## ZnSe (second acceptor level (=/-) of double acceptor, for Zn vacancy)
Experimental results
defect level above the valence band: 0.66 eV

## GaAs (acceptor, for Cu)
Experimental results
defect level above the valence band: 0.16 eV

## GaAs (acceptor, for Li)
Experimental results
defect level above the valence band: 0.023 eV

## Si (double donor (+/++), tetrahedral interstitial Ti, for Ti)
Experimental results
defect level above the valence band: 0.26 eV